## YF3
Measured results
formation enthalpy: -1720.8 kJ/mol

## (NH4)2PtCl4 (298 K)
Measured results
formation enthalpy: -812 kJ/mol

## VBr2 (hexagonal, 298 K)
Measured results
formation enthalpy: -364.4 kJ/mol

## NaNH2 (298 K)
Measured results
formation enthalpy: -113.8 kJ/mol